Measured properties

compound	standard entropy (lab-measured) [J/(mol K)]
Cu (298 K)	33
CdSe (hexagonal, 298 K)	83